As measured, Se (film, hexagonal (gray), chemically deposited, direct-transition fit (n = 2), Tauc plot) is found to have an optical gap of 1.8 eV.
As measured, AgBr is found to have an optical gap of 2.5 eV.
As measured, PbTe (Fm-3m, rock salt, Sb-doped, infrared absorption, 673 K) is found to have an optical gap of 0.3 eV.
As measured, Al0.25Ga0.75N (film, approximate absorption edge, waveguide layer in GaN quantum dot heterostructure, photoluminescence excitation, 10 K) is found to have an optical gap of 4.2 eV.
As measured, ZnTe (optical, 300 K) is found to have an optical gap of 2.2 eV.
As measured, NiO (direct) is found to have an optical gap of 3.8 eV.
YbB12 (approximate, hybridization (Kondo) gap, onset of optical conductivity, optical reflectivity, 8 K) was studied experimentally, and its optical gap equals 0.015 eV.
As measured, ZnO (film, hexagonal, optical absorption) is found to have an optical gap of 3.2 eV.